[experimental] CsNiF3 (ferromagnetic chains coupled antiferromagnetically below 2.61 K): magnetic order = antiferromagnetic
[experimental] FePd: magnetic order = ferromagnetic